Measured properties

[measured] CeOCl (298 K): formation enthalpy = -239 kcal/mol
[measured] SnO2 (298 K): formation enthalpy = -138 kcal/mol
[measured] TlI (298 K): formation enthalpy = -29.6 kcal/mol
[measured] PtS (298 K): formation enthalpy = -19.7 kcal/mol
[measured] Dy2O3 (298 K): formation enthalpy = -445.8 kcal/mol
[measured] ZnO (P63mc, wurtzite): formation enthalpy = -83.17 kcal/mol
[measured] PuCl3 (298 K): formation enthalpy = -230.1 kcal/mol
[measured] Ta2N (298 K): formation enthalpy = -59 kcal/mol
[measured] TiSi2 (298 K): formation enthalpy = -42.9 kcal/mol
[measured] Na2UO4 (β, 298 K): formation enthalpy = -450.2 kcal/mol
[measured] Ni3Si (298 K): formation enthalpy = -33.5 kcal/mol
[measured] SrSO4 (celestite, 298 K): formation enthalpy = -345.3 kcal/mol
[measured] Ta2O5 (298 K): formation enthalpy = -488.7 kcal/mol
[measured] CsCl (298 K): formation enthalpy = -106.31 kcal/mol
[measured] CaH2 (298 K): formation enthalpy = -44.5 kcal/mol
[measured] Ta5Si3 (298 K): formation enthalpy = -74.7 kcal/mol